Reported measurements

## Pb4(CO3)Cl6(H2O) (at 589 nm, barstowite, polished section, higher of two anisotropic values)
Experimental results
reflectance: 13.1 %

## Pt (at 650 nm, specular)
Experimental results
reflectance: 65 %

## Al (at 500 nm, fcc, 99.5% commercial purity)
Experimental results
reflectance: 90 %

## Cu (at 550 nm)
Experimental results
reflectance: 66.8 %

## Ag3Mn2Pb4Sb7As4S24 (P21/c, at 471.1 nm, oyonite, Rmax, polarized, in air)
Experimental results
reflectance: 40.2 %

## Ag3Hg (at 546 nm, luanheite, hexagonal, R1 of anisotropic section)
Experimental results
reflectance: 64.2 %

## Pb9Sb22S42 (P63, at 580 nm, zinkenite, R2, higher of anisotropic pair)
Experimental results
reflectance: 41 %

## Au (film, at 2000 nm)
Experimental results
reflectance: 98.3 %

## Te (at 800 nm)
Experimental results
reflectance: 48 %

## Cu2O (at 420 nm, cuprite)
Experimental results
reflectance: 32 %

## PdHg (P4/mmm, at 580 nm, potarite)
Experimental results
reflectance: 62.4 %

## Cu (film, at 5000 nm, evaporated film)
Experimental results
reflectance: 98.7 %

## Au (film, at 400 nm, freshly evaporated mirror coating, normal incidence)
Experimental results
reflectance: 38.7 %

## GaAs (at 500 nm, mainly polished surfaces, 298 K)
Experimental results
reflectance: 39 %

## Pd2As (P2/m, at 640 nm, palladoarsenide, R1, polished section)
Experimental results
reflectance: 56 %

## RhNiAs (P4/nmm, at 470 nm, zaccariniite, Cu2Sb type, R1, natural grain)
Experimental results
reflectance: 49.4 %